Measurements on KClO4 (298 K) yield a formation enthalpy of -103.4 kcal/mol.
Measurements on Cd3Ca (298 K) yield a formation enthalpy of -30 kcal/mol.